Laboratory data

Researchers measured PrCd2 (P-3m1, CdI2 type) and found that its unit cell is a = 5.035 Å, c = 3.466 Å.

Researchers measured Gd4Al2O9 and found that its unit cell is a = 7.59 Å, b = 10.61 Å, c = 11.12 Å.

Researchers measured Sr(La0.5Ta0.5)O3 (perovskite, (NH4)3FeF6 type) and found that its unit cell is a = 8.27 Å.

Researchers measured Eu3Al2P4 (200 K) and found that its unit cell is a = 13.03 Å, b = 10.097 Å, c = 6.586 Å.

Researchers measured CoK2P4O12(H2O)5 and found that its unit cell is a = 12.955 Å, b = 16.294 Å, c = 7.432 Å.

Researchers measured ZrF4(H2O)3 (triclinic) and found that its unit cell is a = 5.94 Å, b = 6.96 Å, c = 7.55 Å.

Researchers measured Ca2Fe3(PO4)3O2(H2O)3 (mitridatite) and found that its unit cell is a = 17.52 Å, b = 19.35 Å, c = 11.25 Å.

Researchers measured Li4SiO4 (α, 150 K) and found that its unit cell is a = 11.532 Å, b = 6.075 Å, c = 16.678 Å.

Researchers measured Eu2O3 (Ia-3, D5_3 (bixbyite type)) and found that its unit cell is a = 10.86 Å.

When LaNi5H6 (hexagonal, 298 K) is measured, the unit cell is a = 5.388 Å, c = 4.25 Å.

When (Lu0.912Y0.088)2SiO5 (Ce-doped, 298 K) is measured, the unit cell is a = 14.263 Å, b = 6.635 Å, c = 10.242 Å.

When CeC2 (I4/mmm, α, tetragonal CaC2 type) is measured, the unit cell is a = 3.877 Å, c = 6.485 Å.

When NbAs2 (monoclinic) is measured, the unit cell is a = 9.357 Å, b = 3.382 Å, c = 7.792 Å.

When K2O (Fm-3m, C1) is measured, the unit cell is a = 6.41 Å.

Researchers measured Pu2C3 (I-43d, Pu2C3 type) and found that its unit cell is a = 8.126 Å.

Researchers measured HgSe (F-43m, zinc blende, 300 K) and found that its unit cell is a = 6.07 Å.